Experimental results

formula & method & unit cell \\
\hline
Bi2(Sr1.6La0.4)CuO6 (orthorhombic, unspecified oxygen excess delta) & experiment & a = 5.37 Å, b = 5.4 Å, c = 24.5 Å \\
HfC0.95 (prepared from oxide, possibly impure) & experiment & a = 4.61 Å \\
YbMo6S8 (R-3, rhombohedral, hexagonal axes) & experiment & c = 11.36 Å \\
Ca7.5Al15SiO32 (yoshiokaite) & experiment & a = 9.927 Å, c = 8.22 Å \\
Ti (Im-3m, β, bcc, 1193 K) & experiment & a = 3.311 Å \\
LiFePO4 (olivine) & experiment & a = 10.324 Å, b = 6.008 Å, c = 4.694 Å \\
Fe(UO2)2(AsO4)2(H2O)8 (meta-kahlerite, synthetic, supercell with Z = 16) & experiment & a = 20.25 Å, c = 17.2 Å \\
Be (P63/mmc, hcp) & experiment & a = 2.283 Å, c = 3.607 Å \\
V3P (P42/n, powder, ε1 type) & experiment & a = 9.387 Å, c = 4.756 Å \\
Bi0.75Nd0.25FeO3 (polycrystal, orthorhombic orthoferrite, 298 K) & experiment & a = 5.43 Å, b = 5.57 Å, c = 7.9 Å \\
Tl2S5 (orthorhombic) & experiment & a = 10.57 Å, b = 23.45 Å, c = 8.877 Å \\
Pb(Mg0.33Nb0.67)O3 (perovskite) & experiment & a = 4.041 Å \\
SmF2 (Fm-3m, CaF2 type) & experiment & a = 5.869 Å \\
Na8Ge4Te10 (monoclinic) & experiment & a = 14.128 Å, b = 12.938 Å, c = 15.028 Å \\
HgO (montroydite) & experiment & a = 5.5 Å, b = 3.51 Å \\
CdIn2Se4 (tetragonal, chalcopyrite type, second of two modifications) & experiment & a = 5.81 Å, c = 23.26 Å \\
TbB2 (AlB2 type) & experiment & a = 3.29 Å, c = 3.878 Å \\
Bi25FeO39 (powder, cubic, secondary phase, calcined at 800 C) & experiment & a = 10.172 Å \\
W2CoB2 (W2CoB2 type) & experiment & a = 7.075 Å, b = 4.561 Å, c = 3.177 Å \\
U6Mn (body-centered tetragonal) & experiment & a = 10.29 Å, c = 5.24 Å \\
PrCo1.33Sn4.33 (PrRh1.33Sn4.33 type) & experiment & a = 9.571 Å \\
Zn0.6Ge0.4Fe0.8Mn1.2O4 (Fd-3m, spinel) & experiment & a = 8.37 Å \\
CsPbPS4 (orthorhombic) & experiment & a = 18.185 Å, b = 6.809 Å, c = 6.352 Å \\
La0.9Sr0.1Ga0.7In0.1Mg0.2O2.85 (Pm-3m, powder, cubic perovskite) & experiment & a = 3.933 Å \\